formula & method & piezoelectric coefficient d33 [pC/N] \\
\hline
(Pb(Mg0.3333Nb0.6667)O3)0.70(PbTiO3)0.30 (ceramic) & experiment & 670 \\
Ba0.9Ca0.1Ti0.85Zr0.15O3 (ceramic) & experiment & 423 \\
K0.485Na0.485Li0.03Nb0.80Ta0.20O3 (ceramic, tetragonal, textured) & experiment & 373 \\
K0.5Na0.5NbO3 (ceramic, hot pressed, 98.89% dense) & experiment & 160 \\
K0.4675Na0.4675Li0.065NbO3 (ceramic) & experiment & 250 \\
Bi0.675Pb0.325Fe0.675Ti0.325O3 (ceramic, perovskite, poled, rhombohedral and tetragonal phases coexist) & experiment & 87 \\
Pb(Zr0.54Ti0.46)O3 (ceramic, perovskite, poled, 298 K) & experiment & 152 \\
BaTiO3 (ceramic, tetragonal, poled) & experiment & 191 \\
Ba0.87Pb0.03Ca0.10TiO3 (ceramic, composition converted from 90:4:6 by mass) & experiment & 115 \\
Bi0.475Na0.475Ba0.05TiO3 (along [111]) & experiment & 90 \\
(Na0.475K0.475Li0.05NbO3)0.98(Bi0.48Na0.48Ba0.04TiO3)0.02 & experiment & 328 \\
LiTaO3 (trigonal (3m)) & experiment & 8 \\
(Pb0.94Sr0.06)(Ti0.47Zr0.53)O3 (ceramic, poled ceramic) & experiment & 289 \\
PbSc0.275Ta0.275Ti0.45O3 (polycrystal) & experiment & 655 \\
Ba0.85Ca0.15Ti0.90Zr0.10O3 (ceramic, poled, rhombohedral-tetragonal phase coexistence, sintered at 1450-1500 C) & experiment & 620 \\
BaTiO3 (ceramic, poled ceramic) & experiment & 107 \\